Values from experiment

formula & method & Knoop hardness [kgf/mm²] \\
\hline
TiB2 (100 g load) & experiment & 2850 \\
InP (F-43m, zincblende) & experiment & 401 \\
As2S3 (amorphous, bulk glass, type B) & experiment & 109 \\
Al2O3 (corundum, synthetic) & experiment & 2000 \\
HfN (film, reactively evaporated on stainless steel at 550 C, 0.13 Pa) & experiment & 2420 \\
Ca5(PO4)3F (apatite) & experiment & 430 \\
GdB6 (cubic) & experiment & 2350 \\
KCl (100 g load) & experiment & 9.3 \\
AgCl (200 g load) & experiment & 9.5 \\
As2Se3 (amorphous, glass) & experiment & 120 \\
BAs (F-43m, sphalerite) & experiment & 1900 \\
YB6 (cubic) & experiment & 3300 \\